## CaAl2Si3O10(H2O)3 (at 589 nm, scolecite, greatest principal value)
Experimental results
refractive index: 1.5205

## BN (at 589 nm, 3-coordinate polymorph)
Experimental results
refractive index: 1.952

## Mn7Si3O12(OH)2 (P21/c, at 589 nm, leucophoenicite, greatest principal value)
Experimental results
refractive index: 1.782

## Al2Si2O5(OH)4 (powder, kaolin)
Experimental results
refractive index: 1.55

## CaBi2O2(CO3)2 (at 589 nm, beyerite, in the basal plane)
Experimental results
refractive index: 2.13

## Ce2Pt3(CN)12(H2O)18 (at 589 nm, greatest principal value)
Experimental results
refractive index: 1.68

## Gd2SiO5 (at 430 nm, at emission peak wavelength)
Experimental results
refractive index: 1.85

## K2CuCl4(H2O)2 (at 527 nm, in the basal plane)
Experimental results
refractive index: 1.6468

## K2Cr2O7 (at 589 nm, lopezite, least principal value)
Experimental results
refractive index: 1.7202

## CaSe (at 589 nm, cubic)
Experimental results
refractive index: 2.274

## SiO2 (quartz, visible, along c)
Experimental results
refractive index: 1.56

## Pb4CuSO4(OH)8 (at 589 nm, elyite, least principal value)
Experimental results
refractive index: 1.99

## La (at 435.8 nm)
Experimental results
refractive index: 1.35

## CaAl2Si3O10(H2O)3 (at 589 nm, scolecite, least principal value)
Experimental results
refractive index: 1.512

## Al2O3 (film, at 1550 nm)
Experimental results
refractive index: 1.673

## ZnSe (infrared ATR crystal)
Experimental results
refractive index: 2.43

## SrTiO3 (n_infinity, electronic long-wavelength limit)
Experimental results
refractive index: 2.283

## CaAl2Si4O12(H2O)4 (at 589 nm, leonhardite, middle principal value)
Experimental results
refractive index: 1.514

## LiNH4SO4 (at 670.8 nm, middle principal value, 298 K)
Experimental results
refractive index: 1.437

## SiO2 (polycrystal, at 589 nm, quartz, chrysoprase, cryptocrystalline, nickel-coloured)
Experimental results
refractive index: 1.55

## LiNbO3 (optical range, approximate, in the basal plane)
Experimental results
refractive index: 2.22

## Al5(CO3)(OH)13(H2O)5 (at 589 nm, scarbroite, average index)
Experimental results
refractive index: 1.509

## PbFCl (at 589 nm, matlockite)
Experimental results
refractive index: 2.1

## Ca(UO2)2(AsO4)2 (at 589 nm, heated at 1000 degrees, along c)
Experimental results
refractive index: 1.765

## HIO3 (at 532 nm, least principal value, 293 K)
Experimental results
refractive index: 1.855

## GaAs (near the band-gap wavelength)
Experimental results
refractive index: 3.65

## BaF2 (Fm-3m, at 546.07 nm, fluorite)
Experimental results
refractive index: 1.4759

## NaBr(H2O)2 (at 589 nm, monoclinic, middle principal value)
Experimental results
refractive index: 1.5192

## MnZn2(SiO4)(OH)2 (P21/c, at 589 nm, hodgkinsonite, middle principal value)
Experimental results
refractive index: 1.742

## AgCl (at 589 nm, chlorargyrite, cubic)
Experimental results
refractive index: 2.07

## ZrO2
Experimental results
refractive index: 2.05

## H2CaV6O17(H2O)8 (at 671 nm, metahewettite, least principal value)
Experimental results
refractive index: 1.7